KNbO3 (r42, unclamped) was studied experimentally, and its Pockels coefficient equals 380 pm/V. As measured, ZnTe (r41, unclamped, 298 K) is found to have a Pockels coefficient of 4.4 pm/V. ZnS (at 633 nm, hexagonal, r13, high frequency (clamped)) was studied experimentally, and its Pockels coefficient equals 0.9 pm/V. As measured, BaTiO3 (at 546 nm, tetragonal 4mm, rc = r33 - (no/ne)^3 r13, clamped) is found to have a Pockels coefficient of 23 pm/V.